Reported measurements

Ba2Ge4S10 (Fd-3m) was studied experimentally, and its unit cell equals a = 14.9 Å.

Fe3(PO4)2(H2O)8 (vivianite) was studied experimentally, and its unit cell equals a = 10.06 Å.